Values from experiment

## Ba0.14WO3 (hexagonal tungsten bronze, onset)
Measured results
superconducting temperature: 2.2 K

## Sn (Fm-3m, film, fcc, vapour-quenched on Rh substrate)
Measured results
superconducting temperature: 7.5 K

## Mo0.3053Re0.3053Ru0.3053Pd0.042Pt0.042 (P63/mmc, hcp)
Measured results
superconducting temperature: 8.17 K

## Bi2Sr2Ca2Cu3O10 (film, 2223, zero resistance, annealed film on MgO)
Measured results
superconducting temperature: 104 K

## SrTiO3 (perovskite, oxygen-deficient SrTiO3-x, highest value over doping)
Measured results
superconducting temperature: 0.7 K

## K3C60 (onset of diamagnetic response)
Measured results
superconducting temperature: 19.3 K

## YRuB2 (LuRuB2 type)
Measured results
superconducting temperature: 7.7 K

## PbSb
Measured results
superconducting temperature: 6.6 K

## Ir2Y3
Measured results
superconducting temperature: 1.61 K

## Mo6Te6I2
Measured results
superconducting temperature: 2.6 K

## Gd0.8Th0.2FeAsO (1111-type)
Measured results
superconducting temperature: 56 K

## ScGe2 (Cmcm, ZrSi2 type, oC12)
Measured results
superconducting temperature: 1.31 K